## YGe2 (Cc (ThSi2 type))
Experimental results
superconducting temperature: 3.8 K

## ErRh4B4 (upper transition of re-entrant superconductor)
Experimental results
superconducting temperature: 8.73 K

## Ce3PdIn11
Experimental results
superconducting temperature: 0.42 K

## Ni3CuN (perovskite, approximate)
Experimental results
superconducting temperature: 3 K

## URu2Si2 (polycrystal, specific-heat peak)
Experimental results
superconducting temperature: 1.15 K

## Nb55Ir45 (amorphous)
Experimental results
superconducting temperature: 4.88 K

## Tl2Ba2Ca2Cu3O10
Experimental results
superconducting temperature: 117 K

## Bi2Sr2CaCu2O8 (orthorhombic, unspecified oxygen excess)
Experimental results
superconducting temperature: 75 K

## Tl0.5Pb0.5Sr2Ca2Cu3O9 (P4/mmm, tetragonal)
Experimental results
superconducting temperature: 122 K

## Cr78Rh22 (Pm-3n, A15)
Experimental results
superconducting temperature: 0.07 K

## SmFeAsO0.85 (1111-type, oxygen-deficient, high-pressure synthesis)
Experimental results
superconducting temperature: 55 K

## YBa2Cu3O7 (orthorhombic, maximum Tc of the compound)
Experimental results
superconducting temperature: 92 K

## SmFeAsO0.7F0.25 (1111-type)
Experimental results
superconducting temperature: 48 K

## UPt3 (approximate)
Experimental results
superconducting temperature: 0.5 K

## YBa2Cu3O6.4 (film, approximate; 1200 A epitaxial film on MgO; oxygen content estimated from lattice parameter)
Experimental results
superconducting temperature: 50 K

## YBa2Cu3O7 (film, zero resistance, thermal CVD film grown at 715 C)
Experimental results
superconducting temperature: 85 K

## YBa2Cu3O6.9 (optimally doped)
Experimental results
superconducting temperature: 90 K

## La0.96Ba1.92Cu3O7 (La-123 structure)
Experimental results
superconducting temperature: 55.3 K

## ErRh4B4 (upper critical temperature; reentrant, normal again below 0.93 K)
Experimental results
superconducting temperature: 8.7 K

## YBa2Cu3O7 (optimum hole doping, oxygen content 7-x)
Experimental results
superconducting temperature: 92 K

## Hg (solid, bulk, at one atmosphere)
Experimental results
superconducting temperature: 4.15 K

## TiO (Fm-3m, NaCl structure, stoichiometric, vacancy-free, prepared at 77 kbar and 1923 K)
Experimental results
superconducting temperature: 2.3 K

## CeCu2Si2 (onset, zero pressure)
Experimental results
superconducting temperature: 0.64 K

## ThNi2B2C
Experimental results
superconducting temperature: 8 K

## Ti0.68Nb0.32
Experimental results
superconducting temperature: 8.14 K

## RuSr2GdCu2O8 (ceramic, intra-granular transition)
Experimental results
superconducting temperature: 49 K

## La3Se4 (I-43d, D7_3)
Experimental results
superconducting temperature: 8.6 K

## Bi2Sr2CaCu2O8 (approximate, ideal formula)
Experimental results
superconducting temperature: 85 K

## TlBa2Ca2Cu3O9 (1223, onset)
Experimental results
superconducting temperature: 110 K

## KTl1.5C8 (stage 2 graphite intercalation compound)
Experimental results
superconducting temperature: 1.3 K

## Fe0.3Co0.2Ni0.3Rh0.1Ir0.1Zr2 (I4/mcm, CuAl2 type)
Experimental results
superconducting temperature: 4.8 K

## HgBa2CuO4 (P4/mmm, maximum Tc, oxygen content 4+δ)
Experimental results
superconducting temperature: 97 K